Values from experiment

Th (140 K) | experimental | bulk modulus 58 GPa
GaAs (extrapolated to 0 K) | experimental | bulk modulus 77 GPa
Ti2AlN (MAX phase) | experimental | bulk modulus 169 GPa
Mo (Im-3m, bcc) | experimental | bulk modulus 272 GPa
YH2 | experimental | bulk modulus 86 GPa
BeTe | experimental | bulk modulus 67 GPa
K (isothermal) | experimental | bulk modulus 3 GPa
Fe (Im-3m, α) | experimental | bulk modulus 164 GPa